- TiP: density (experimental) 4.269 g/cm³
- NaK2InP2 (orthorhombic): density (experimental) 2.813 g/cm³
- KAlSi3O8 (microcline, specific gravity of mineral): density (experimental) 2.55 g/cm³
- AlF3 (trigonal): density (experimental) 3.1 g/cm³